Reported measurements

formula	Schottky barrier for electrons (lab-measured) [eV]
SiC (P63mc, 4H, with Au)	1.8